As measured, NaBrO3 (eps11, constant stress, 1 kHz, 298 K) is found to have a static permittivity of 5.7.

Mg4NbTaO9 (ceramic, ordered corundum-type, at microwave frequencies) was studied experimentally, and its static permittivity equals 11.8.

La0.7333Ti0.8Al0.2O3 (ceramic, at 5.4 GHz) was studied experimentally, and its static permittivity equals 53.9.

As measured, SiC (6H, from infrared data, along c, 298 K) is found to have a static permittivity of 10.03.